Experimental results

By experiment, one obtains for C (Fd-3m, diamond, deep donor, for N) a defect level below the conduction band of 1.7 eV.
By experiment, one obtains for SiC (R3m, 15R, single donor (+/0), originally assigned as acceptor, for W) a defect level below the conduction band of 1.14 eV.